Laboratory data

In the laboratory, SiC (film, 4H, boron-related deep hole trap, for B) shows a defect level above the valence band of 0.6 eV.
According to lab measurements, Ge (acceptor (0/-), substitutional, for O) has a defect level above the valence band of 0.3 eV.
In the laboratory, GaN (acceptor, for Hg) shows a defect level above the valence band of 0.41 eV.
According to lab measurements, Si (substitutional Mn, single donor (0/+) transition, for Mn) has a defect level above the valence band of 0.39 eV.
According to lab measurements, GaAs (acceptor, for Fe, 300 K) has a defect level above the valence band of 0.59 eV.
According to lab measurements, GaAs (simple acceptor, for C) has a defect level above the valence band of 0.03 eV.
In the laboratory, Ge (acceptor, substitutional, ionization energy, for B) shows a defect level above the valence band of 0.01 eV.
According to lab measurements, SiC (film, 6H, shallow boron acceptor, thermal ionisation energy, for B) has a defect level above the valence band of 0.39 eV.
In the laboratory, GaAs (acceptor, third of five levels, for Cu) shows a defect level above the valence band of 0.19 eV.
In the laboratory, GaP (acceptor, approximate, for Zn) shows a defect level above the valence band of 0.07 eV.
According to lab measurements, Si (donor, <111> pair, for Fe-B pair) has a defect level above the valence band of 0.1 eV.
According to lab measurements, CdTe (deep hole trap Cs2 specific to Cs doping, not the shallow acceptor; emission activation energy, p-type, for Cs) has a defect level above the valence band of 0.65 eV.
In the laboratory, GaP (F-43m, zincblende, shallow acceptor, P site, for Ge) shows a defect level above the valence band of 0.265 eV.
According to lab measurements, Si (deep donor, for Fe) has a defect level above the valence band of 0.39 eV.
According to lab measurements, Ge (acceptor, approximate value, for In) has a defect level above the valence band of 0.01 eV.
In the laboratory, SiC (P63mc, 6H, acceptor, optical ionisation, for Ga) shows a defect level above the valence band of 0.35 eV.
In the laboratory, CdSe (acceptor, for Na) shows a defect level above the valence band of 0.109 eV.
In the laboratory, Si (acceptor, X centre, for Al-C complex) shows a defect level above the valence band of 0.0563 eV.
In the laboratory, Ge (for B) shows a defect level above the valence band of 0.0104 eV.
In the laboratory, SiC (P63mc, 4H, acceptor, laser-doped n-type substrate, for Ga) shows a defect level above the valence band of 0.3 eV.
In the laboratory, ZnS (singly charged activator (acceptor), for Cu) shows a defect level above the valence band of 1.15 eV.
According to lab measurements, InP (for Co) has a defect level above the valence band of 0.21 eV.
In the laboratory, GaAs (F-43m, zincblende, acceptor (0/-), muonium, for Mu) shows a defect level above the valence band of 0.6 eV.
According to lab measurements, Si (irradiated, for interstitial aluminum center) has a defect level above the valence band of 0.395 eV.